[experimental] ZnO (zincite, 298 K): formation enthalpy = -351 kJ/mol
[experimental] AuCl3 (298.15 K): formation enthalpy = -118 kJ/mol
[experimental] HgSe (α, third-law evaluation, 298.15 K): formation enthalpy = -60 kJ/mol
[experimental] Mg7Si8O22(OH)2 (Pnma, anthophyllite, 298 K): formation enthalpy = -12100 kJ/mol